Laboratory data

- SiO2 (tridymite, mineral specific gravity): density (experimental) 2.26 g/cm³
- Ca2SiO4 (calcio-olivine, typical value for natural mineral): density (experimental) 2.99 g/cm³
- GaBr3(NH3) (powder, 298 K): density (experimental) 3.11 g/cm³
- YSF (P63/mmc, hexagonal β, directly measured, not X-ray, 293 K): density (experimental) 3.93 g/cm³
- K2Te (cubic): density (experimental) 2.51 g/cm³
- MgCr2O4 (magnesiochromite): density (experimental) 4.43 g/cm³
- ZrC (fcc, pyrolytic deposit): density (experimental) 6.4 g/cm³
- W (fibre, given as relative density): density (experimental) 19.3 g/cm³